{"formula": "As4S4 (C2/c, alacranite (beta, high-temperature form), typical intramolecular value, for As-S)", "source": "experimental", "bond length [Å]": 2.2}
{"formula": "YBa2Cu3O7 (orthorhombic, chain Cu(1)-O(1) bond, for Cu-O)", "source": "experimental", "bond length [Å]": 1.9}
{"formula": "Ag (Fm-3m, fcc, stated as at the melting point, for Ag-Ag)", "source": "experimental", "bond length [Å]": 2.9}
{"formula": "Gd2ClC (R-3m, for Gd-Cl)", "source": "experimental", "bond length [Å]": 2.9}
{"formula": "Sn (Fd-3m, α (grey, diamond), for Sn-Sn)", "source": "experimental", "bond length [Å]": 2.8}
{"formula": "Y2O3 (Ia-3, Y(1) site, 6-coordinated, for Y-O)", "source": "experimental", "bond length [Å]": 2.3}
{"formula": "CuO (first shell, for Cu-O)", "source": "experimental", "bond length [Å]": 1.9}
{"formula": "Al (fcc, for Al-Al, 298 K)", "source": "experimental", "bond length [Å]": 2.9}
{"formula": "Th2(NO3)6(OH)2(H2O)8 (to O(1) of one bidentate nitrate, for Th-O)", "source": "experimental", "bond length [Å]": 2.6}
{"formula": "NH4ReO1.5F3(H2O) (Fm-3m, cubic, for Re-F)", "source": "experimental", "bond length [Å]": 2}
{"formula": "Zn2Te3O8 (shortest Te-O distance, Te(2) site, for Te-O)", "source": "experimental", "bond length [Å]": 1.9}
{"formula": "CaFe3Si2O8(OH) (Pnma, ilvaite, orthorhombic, average over Fe(B) octahedron, Fe2+, for Fe-O)", "source": "experimental", "bond length [Å]": 2.2}
{"formula": "FeNb3Se10 (P21/m, for Se-Se)", "source": "experimental", "bond length [Å]": 2.4}
{"formula": "Mn (α, cubic, for Mn-Mn, 293 K)", "source": "experimental", "bond length [Å]": 2.2}
{"formula": "CuCl2(H2O)2 (shortest bonds of distorted octahedron, for Cu-Cl)", "source": "experimental", "bond length [Å]": 2.3}
{"formula": "Al2SiO5 (P-1, kyanite, Al(II) site, sixfold coordinated, for Al-O)", "source": "experimental", "bond length [Å]": 1.9}
{"formula": "KAl2(AlSi3O10)(OH)2 (C2/c, muscovite, mean, tetrahedral site, for Si-O)", "source": "experimental", "bond length [Å]": 1.6}
{"formula": "K2ZrF6 (bridging F, for Zr-F)", "source": "experimental", "bond length [Å]": 2.1}
{"formula": "MnP4 (monoclinic 8-layer (8L), average, P atoms with two P neighbours, for P-P)", "source": "experimental", "bond length [Å]": 2.2}
{"formula": "Al2SiO4F1.8(OH)0.2 (triclinic topaz, mean of third of four non-equivalent SiO4 tetrahedra, for Si-O)", "source": "experimental", "bond length [Å]": 1.6}
{"formula": "CuSO4(H2O)5 (water-water bond with O...O 2.76 A, angle 171 deg, for O-H)", "source": "experimental", "bond length [Å]": 0.96}
{"formula": "Mg1.75SiH0.5O4 (hydrous wadsleyite, average over Mg3 octahedron, for Mg-O, 298 K)", "source": "experimental", "bond length [Å]": 2.1}
{"formula": "Li2UO4 (α, shortest bond, in uranyl group, for U-O)", "source": "experimental", "bond length [Å]": 1.9}
{"formula": "Bi (rhombohedral, for Bi-Bi, 298 K)", "source": "experimental", "bond length [Å]": 3.1}
{"formula": "K2NaMnF6 (shortest bond of Jahn-Teller distorted octahedron, for Mn-F)", "source": "experimental", "bond length [Å]": 1.9}
{"formula": "Nb3As (P42/n, Ti3P type, for Nb-As)", "source": "experimental", "bond length [Å]": 2.6}
{"formula": "CsAl(NH2)4 (P4/n, for Al-N)", "source": "experimental", "bond length [Å]": 1.8}
{"formula": "LaBO3 (P21/m, high-temperature monoclinic, shortest, La-O(1), for La-O)", "source": "experimental", "bond length [Å]": 2.4}
{"formula": "Na (for Na-Na)", "source": "experimental", "bond length [Å]": 3.7}
{"formula": "Te (for Te-Te, 298 K)", "source": "experimental", "bond length [Å]": 2.8}
{"formula": "NiSO4 (Cmcm, shorter of two distances, for Ni-O)", "source": "experimental", "bond length [Å]": 2}
{"formula": "Li (Fm-3m, fcc, for Li-Li)", "source": "experimental", "bond length [Å]": 3.1}